Experiment gives Ni0.9592Cr0.0408 (K1, 298 K) a magnetic anisotropy constant of 0 MJ/m³. Experiment gives BaFe10.2Sn0.74Co0.66O19 a magnetic anisotropy constant of 0.26 MJ/m³. Experiment gives Fe0.513Co0.097Ni0.390 (K1; composition converted from mass %, 473 K) a magnetic anisotropy constant of 0.0019 MJ/m³. Experiments find that Mn0.17Ni0.58Fe2.25O4 (K1, 290 K) has a magnetic anisotropy constant of -0.0047 MJ/m³.